The accepted value for the energy gap of LiLuF4 is 11.0 eV.

How wide is the energy gap in MnF2? It's 9.0 eV.